Laboratory data

Experiments find that Li4SiO4 (ceramic) has a Young's modulus of 138 GPa.

Experiments find that SiO2 (amorphous, film, dry thermal oxide) has a Young's modulus of 67 GPa.

Experiments find that Si (computed from single-crystal stiffnesses, along [100]) has a Young's modulus of 130.2 GPa.

Experiment gives Mg (polycrystal) a Young's modulus of 43.15 GPa.

Experiment gives Zn (P63/mmc, hcp) a Young's modulus of 92 GPa.

Experiment gives Rh (fcc) a Young's modulus of 414 GPa.

Experiment gives Al (polycrystal, 99.5% purity, extruded at 350 C) a Young's modulus of 70.1 GPa.

Experiments find that B4C (ceramic, extrapolated to zero porosity, 298 K) has a Young's modulus of 470 GPa.

Experiment gives BeO a Young's modulus of 400 GPa.

Experiments find that Cd3P2 (polycrystal) has a Young's modulus of 60.5 GPa.

Experiments find that Co (polycrystal, sintered and forged, 99.9% Co, 470 K) has a Young's modulus of 196 GPa.

Experiments find that (ZrO2)0.89(Sc2O3)0.1(CeO2)0.01 (ceramic, 298 K) has a Young's modulus of 205 GPa.

Experiment gives W2C (P63/mmc, Fe2N type) a Young's modulus of 421 GPa.

Experiments find that Cu (Fm-3m, fcc) has a Young's modulus of 123.6 GPa.

Experiments find that Hf has a Young's modulus of 138 GPa.

Experiments find that TaC (ceramic) has a Young's modulus of 500 GPa.

Experiments find that Ir has a Young's modulus of 516 GPa.

Experiments find that Au (maximum over crystal directions) has a Young's modulus of 110 GPa.

Experiments find that SiC (F-43m, film, 3C) has a Young's modulus of 395 GPa.

Experiment gives CaCO3 (R-3c, calcite, direction in the plane normal to the twofold axis, along -51 deg from c) a Young's modulus of 50.5 GPa.

Experiment gives C (polycrystal, graphite, pyrolytic graphite, along c, 2477 K) a Young's modulus of 3.4 GPa.

Experiment gives SiC (ceramic, hot-pressed) a Young's modulus of 380 GPa.

Experiment gives Cu (hard-drawn high-conductivity copper) a Young's modulus of 123 GPa.

Experiment gives Si (film, polycrystalline (polysilicon)) a Young's modulus of 161 GPa.